Experimental results

Q: What transverse speed of sound has been measured for Na0.44Ca0.56Al1.56Si2.44O8 (plagioclase, displacement along [010], along [101])?
A: 3.2 km/s.

Q: What transverse speed of sound has been measured for Na0.62WO3 (cubic, Hill average of single-crystal elastic constants, 508 K)?
A: 4.1 km/s.

Task: give the experimental result for GaAs (F-43m, zincblende, along [111]).
Answer: transverse speed of sound 2.8 km/s

Task: give the experimental result for MgO (particle motion along [110], along [1-10], 296 K).
Answer: transverse speed of sound 5.3 km/s

Task: give the experimental result for GaSb (F-43m, zincblende, along [001], 300 K).
Answer: transverse speed of sound 2.8 km/s

Q: What transverse speed of sound has been measured for Al2O3 (R-3c, α, isotropic average)?
A: 6.4 km/s.

Task: give the experimental result for Pb (cubic, 0 K).
Answer: transverse speed of sound 0.97 km/s

Q: What transverse speed of sound has been measured for CaCO3 (calcite, isotropic polycrystalline average)?
A: 3.3 km/s.

Q: What transverse speed of sound has been measured for (Mn0.02Fe0.64Mg0.23Ca0.11)3Al2Si3O12 (Ia-3d, garnet, displacement along [001], along [100])?
A: 4.8 km/s.

Q: What transverse speed of sound has been measured for Cu (293 K)?
A: 2.3 km/s.

Q: What transverse speed of sound has been measured for MnF2 (along [001], 4.2 K)?
A: 2.8 km/s.

Task: give the experimental result for NaCl (Fm-3m, rock salt, Hill average of measured single-crystal constants, 298 K).
Answer: transverse speed of sound 2.6 km/s